As measured, Na3SbS4(H2O)9 (cubic) is found to have a density of 1.839 g/cm³.